| compound | formation enthalpy [kJ/mol], experimental |
|---|---|
| Be3N2 (298 K) | -588 |
| AlBr3 | -495 |
| Sc2O3 (Ia-3, Mn2O3 type, 298 K) | -1910 |
| VO2 (alpha, monoclinic, 298 K) | -718 |
| NaS2 (298 K) | -206 |
| Ti2O3 (298 K) | -1520 |
| BaO2 (298 K) | -636 |
| BiF3 (298 K) | -911 |
| Tb2O3 (298 K) | -1870 |
| CaSO4 (298 K) | -1430 |
| As (yellow, relative to gray arsenic) | 15 |
| Mn(OH)2 (precipitated, 298 K) | -695 |
| SnSe (β, 298 K) | -94 |
| TeBr4 (298 K) | -190 |
| PbBr2 | -270 |
| Na4SiO4 (monoclinic, 298 K) | -2100 |